Values from experiment

In the laboratory, SmTl3 (Pm-3m, AuCu3 type) shows a melting point of 850 °C.
In the laboratory, TiO2 (nonstoichiometric compound) shows a melting point of 1920 °C.
According to lab measurements, Mo has a melting point of 2630 °C.
According to lab measurements, Rb0.5Cs0.5 (minimum melting point of solid solution series) has a melting point of 9 °C.
In the laboratory, UPt3 (P63/mmc, hexagonal, Mg3Cd type, congruent, approximate value) shows a melting point of 1700 °C.
According to lab measurements, P (white, alpha-P4) has a melting point of 44 °C.
In the laboratory, S shows a melting point of 111 °C.
In the laboratory, CuInSnS4 shows a melting point of 916 °C.
According to lab measurements, Mg (99.97% pure, extruded, rolled or forged) has a melting point of 650 °C.
In the laboratory, V2O5 (in air) shows a melting point of 675 °C.
According to lab measurements, ZnSe (hexagonal) has a melting point of 1520 °C.
In the laboratory, TiS (hexagonal) shows a melting point of 1780 °C.
In the laboratory, HoI3 shows a melting point of 1010 °C.
According to lab measurements, Pt2Si has a melting point of 1090 °C.
In the laboratory, CdSnP2 (incongruent) shows a melting point of 570 °C.
According to lab measurements, B6Si has a melting point of 1950 °C.